formula & method & unit cell \\
\hline
Na3AlF6 (α, cryolite) & experiment & a = 7.77 Å, b = 5.59 Å \\
MgSiO3 (orthorhombic perovskite, quenched from high pressure, multiphase sample) & experiment & c = 6.916 Å \\
(NH4)4H2P4O13 & experiment & a = 13.359 Å, b = 13.244 Å, c = 8.214 Å \\
YAl3(BO3)4 (R32, powder) & experiment & a = 9.287 Å, c = 7.243 Å \\
Cu2SnS3 (cubic) & experiment & a = 5.425 Å \\
CePt4Ge12 (Im-3, filled skutterudite) & experiment & a = 8.616 Å \\
Ag2HgSnS4 (wurtzite-stannite) & experiment & c = 6.718 Å \\
TlBa2Ca3Cu4O11 & experiment & a = 3.85 Å, c = 19.15 Å \\
Ho (P63/mmc, hcp, 298 K) & experiment & a = 3.55 Å \\
ZnMn2Se4 (Fd-3m, spinel) & experiment & a = 10.9 Å \\
Ba(H2PO4)2 (orthorhombic) & experiment & a = 10.25 Å, b = 7.798 Å, c = 8.566 Å \\
Gd9.33(SiO4)6O2 (P63/m, powder, apatite) & experiment & a = 9.431 Å, c = 6.873 Å \\
NbC0.75 & experiment & a = 4.435 Å \\
SmFe10.5Mo1.5 (I4/mmm, ThMn12 type) & experiment & a = 8.572 Å, c = 4.788 Å \\
U (orthorhombic) & experiment & a = 2.858 Å, b = 5.876 Å, c = 4.954 Å \\
NiZr2 (tetragonal) & experiment & a = 6.425 Å, c = 5.299 Å \\
Cu5Si6O17(H2O)7 (gilalite) & experiment & a = 13.38 Å, b = 19.16 Å, c = 9.026 Å \\
Pr2Fe14B (tetragonal) & experiment & a = 8.81 Å, c = 12.27 Å \\
Ti5P3 (P63/mcm, Mn5Si3 type) & experiment & a = 7.223 Å \\
Rh2FeSb (tetragonally distorted L2_1, c/a=1.21, 298 K) & experiment & a = 5.75 Å \\
Cu2MnSn & experiment & a = 6.17 Å \\
Ti5Al2C3 (powder, trigonal 523 MAX phase) & experiment & a = 3.067 Å, c = 48.16 Å \\
NaAlSi2O6(H2O) (analcime) & experiment & a = 13.738 Å \\
EuFe4Al8 (I4/mmm, CeMn4Al8 type) & experiment & a = 8.846 Å, c = 5.084 Å \\
BaTiO3 (orthorhombic, below 5 C, two formula units per cell) & experiment & a = 5.669 Å, b = 5.682 Å, c = 3.99 Å \\
CaC2O4(H2O)2.37 (I4/m, weddellite) & experiment & a = 12.371 Å, c = 7.357 Å \\
C (diamond, 298 K) & experiment & a = 3.56 Å \\
CdUO4 (R-3m, powder, α) & experiment & a = 3.864 Å, c = 17.46 Å \\
CaAl2(Si2O7)(OH)2(H2O) (lawsonite) & experiment & a = 8.795 Å, b = 5.847 Å, c = 13.142 Å \\
YbC6 (stage 1, two-layer repeat) & experiment & c = 9.147 Å \\
Ni3(PO4)2 (sarcopside) & experiment & a = 10.107 Å, b = 4.7 Å, c = 5.83 Å \\
SmCO3 (orthorhombic) & experiment & a = 8.58 Å, b = 5.97 Å, c = 5.09 Å \\